Experimental results

- Cu (from Nernst-Lindemann heat-capacity formula, not Debye function, calorimetric): Debye temperature (measured) 320 K
- Re (hex, low-temperature value): Debye temperature (measured) 416 K
- AgCl (from measurements near half the Debye temperature): Debye temperature (measured) 180 K
- Fe2SiO4 (elastic, 700 K): Debye temperature (measured) 494 K
- Re (chosen to fit specific heat at 100-300 K, calorimetric, 100 to 300 K): Debye temperature (measured) 300 K
- Ga (Debye curve fitted where Cm = half of 3R, calorimetric): Debye temperature (measured) 240 K
- TiO (from heat capacity near 40 K, apparently counted per formula unit rather than per atom, calorimetric): Debye temperature (measured) 436 K
- Nb (bcc): Debye temperature (measured) 250 K